Laboratory data

Researchers measured NH4H2PO4 (tetragonal paraelectric, 293 K) and found that its elastic constant C33 is 34 GPa.
Researchers measured ZnS (P63mc, wurtzite, adiabatic, 298 K) and found that its elastic constant C33 is 140 GPa.
When Mg (P63/mmc, hcp, 298 K) is measured, the elastic constant C33 is 61 GPa.
When MgSiO3 (orthorhombic perovskite) is measured, the elastic constant C33 is 437 GPa.